compound, source, unit cell
"Mg6Fe2(OH)16CO3(H2O)4.5 (R-3m, pyroaurite)", lab-measured, "a = 6.19 Å, c = 46.54 Å"
Nb0.88Rh0.12 (α-Nb), lab-measured, a = 3.27 Å
Ca(Sc0.5Re0.5)O3 (orthorhombic), lab-measured, "a = 5.49 Å, b = 7.86 Å, c = 5.63 Å"
Ca4La6(SiO4)6F2 (apatite), lab-measured, "a = 9.64 Å, c = 7.13 Å"
Co2(OH)3I (botallackite type), lab-measured, "a = 5.62 Å, b = 6.45 Å, c = 6.46 Å"
"FeVO3F (P42/mnm, rutile)", lab-measured, "a = 4.57 Å, c = 2.97 Å"
"Na(NH3)2.3C26.9 (stage 2 intercalation compound, c-axis layer repeat distance)", lab-measured, c = 9.95 Å
"Se (gray (γ), hexagonal)", lab-measured, "a = 4.36 Å, c = 4.96 Å"
"Pd3U0.92S4 (Pm-3n, Pt-bronze type)", lab-measured, a = 6.64 Å
"Al3(OH)4(H2O)3(PO4)(PO3OH)(H2O) (afmite, triclinic)", lab-measured, "a = 7.39 Å, b = 7.72 Å, c = 11.35 Å"
"LaFeO3 (powder, orthorhombic perovskite, mechanochemical, uncalcined, defective, La and Fe site occupancy 0.75)", lab-measured, "a = 5.56 Å, b = 5.57 Å, c = 7.86 Å"
"CsZnErSe3 (orthorhombic, 153 K)", lab-measured, "a = 4.12 Å, b = 15.82 Å, c = 10.86 Å"
"BiCl3 (β, axes in Pn2_1a setting)", lab-measured, "a = 7.64 Å, b = 9.17 Å, c = 6.29 Å"
"Pd2Si (P-62m, C22)", lab-measured, "a = 6.49 Å, c = 3.43 Å"
"Ca0.93Y0.02Ti0.67Al0.25Fe0.02Mg0.02SiO5 (titanite, natural, moderately radiation-damaged, 298 K)", lab-measured, "a = 7.05 Å, b = 8.72 Å, c = 6.57 Å"
MnO(OH) (manganite), lab-measured, "a = 8.88 Å, b = 5.25 Å, c = 5.71 Å"
"Fe (Im-3m, α (bcc), 1930s angstrom, probably kX scale, 293 K)", lab-measured, a = 2.86 Å
AmBr3 (orthorhombic), lab-measured, "a = 4.06 Å, b = 12.66 Å, c = 9.14 Å"
"Gd1.7Pr1.3Ga0.65Fe4.35O12 (Ia-3d, garnet)", lab-measured, a = 12.54 Å
"Pu (δ', body-centred tetragonal, 723 K)", lab-measured, "a = 3.33 Å, c = 4.46 Å"
NiCrO4 (orthorhombic), lab-measured, "a = 5.5 Å, b = 8.24 Å, c = 6.12 Å"
K2Se (cubic), lab-measured, a = 7.69 Å
RbFe11O17 (D5_6), lab-measured, a = 5.93 Å
BaFeF4 (orthorhombic cell), lab-measured, "a = 14.77 Å, b = 4.25 Å, c = 5.78 Å"
AuCu3 (cubic), lab-measured, a = 3.76 Å
"Pb4Sb6S13 (triclinic, synthetic, hydrothermal)", lab-measured, "a = 16.56 Å, b = 17.69 Å, c = 3.98 Å"
PrO1.700, lab-measured, a = 11.07 Å
"Fe7S8 (P3121, 3C pyrrhotite, synthetic, metastable trigonal form)", lab-measured, "a = 6.85 Å, c = 17.05 Å"
"Ca (Im-3m, bcc, sample contained 0.1% Mg, 888 K)", lab-measured, a = 4.49 Å
Cu2FeSnSe4 (tetragonal), lab-measured, c = 11.29 Å
BaO2 (I4/mmm), lab-measured, "a = 3.81 Å, c = 6.83 Å"
"Tb5Si2Ge2 (monoclinic, P112_1/a setting, unique axis c)", lab-measured, "a = 7.51 Å, b = 14.65 Å, c = 7.71 Å"